Values from experiment

[experimental] Fe (near room temperature): heat capacity = 25 J/(mol K)
[experimental] Na3AlF6 (cryolite, 298 K): heat capacity = 216 J/(mol K)
[experimental] NbB2 (P6/mmm, ε, AlB2 type): heat capacity = 48 J/(mol K)
[experimental] CoO (Fm-3m, rock-salt (B1), 298 K): heat capacity = 55 J/(mol K)
[experimental] Pb2O3 (298.15 K): heat capacity = 108 J/(mol K)
[experimental] NH4NO3 (orthorhombic, 298 K): heat capacity = 140 J/(mol K)
[experimental] BeF2 (α, 298 K): heat capacity = 52 J/(mol K)
[experimental] Be (I-70 grade, 298 K): heat capacity = 17 J/(mol K)
[experimental] TiO (298 K): heat capacity = 40 J/(mol K)
[experimental] CsI (300 K): heat capacity = 52 J/(mol K)
[experimental] CaSiO3 (273 K): heat capacity = 79 J/(mol K)
[experimental] Al (mean over 0-100 C, 273 to 373 K): heat capacity = 24 J/(mol K)